Researchers measured La2CuO4 (body-centered tetragonal, approximate, in-plane bond, for Cu-O, in the basal plane) and found that its bond length is 1.9 Å.

Researchers measured GeAs2 (Pbam, orthorhombic, for As-As) and found that its bond length is 2.5 Å.

When CuEu2S3 (Pnma, shortest of several Cu-S distances, for Cu-S) is measured, the bond length is 2.337 Å.

When ThNi (Pnma, ThNi type, for Th-Ni) is measured, the bond length is 2.68 Å.

Researchers measured Sr2VO4 (I4/mmm, powder, K2NiF4 type, for V-O, 200 K) and found that its bond length is 1.92 Å.

Researchers measured Al2SiO5 (sillimanite, mean of four, M2 site, for Al-O) and found that its bond length is 1.764 Å.

When Ca(OH)2 (P-3m1, portlandite, Cd(OH)2 type, for O-H) is measured, the bond length is 0.984 Å.

Researchers measured ZnSe (F-43m, zincblende, derived from measured lattice constant, for Zn-Se) and found that its bond length is 2.454 Å.